Measured properties

| formula | hyperfine field [T], measured |
|---|---|
| Fe2O3 (powder, maghemite, γ, for Fe) | 49 |
| Tb3Fe5O12 (garnet, tetrahedral d site, for Fe, 260 K) | 41.5 |
| GdNi2 (dilute 111Cd probe, second of two non-cubic sites, sample with vacancies, for Cd) | 7.54 |
| Ho (P63/mmc, hcp, for Ho) | 750 |
| Fe3Ga (Pm-3m, L1_2, for Fe, 298 K) | 26.9 |
| Fe2O3 (hematite, dilute 181Ta impurity at Fe site, just above Morin transition near 250 K, for Ta) | 10.7 |
| FeOOH (feroxyhyte (δ), sextet with 22% area, for Fe, 4.2 K) | 53.2 |
| FeS (troilite, for Fe, 298 K) | 30.8 |
| Fe (Im-3m, film, α, sharp sextet, 87 nm thick laser-deposited film, for Fe) | 33.1 |
| DyCo2Fe2B (6i2 site, for Fe, 85 K) | 17.55 |
| Fe2O3 (β, one of two Fe sites, for Fe, 4.2 K) | 51.9 |
| Fe (powder, α, in disproportionated Nd-Fe-B powder, for Fe, 298 K) | 33 |
| FeOOH (goethite, corrosion deposit, for Fe, 298 K) | 35.8 |
| BaFe12O19 (polycrystal, M-type hexaferrite, 4f2 site, for Fe, 298 K) | 51.2 |
| Fe75Ge20Nb5 (powder, bcc, approximate average over field distribution, nominal composition, as-milled nanocrystalline, for Fe, 298 K) | 27 |
| Fe3S4 (thiospinel, tetrahedral Fe3+, for Fe, 298 K) | 31.1 |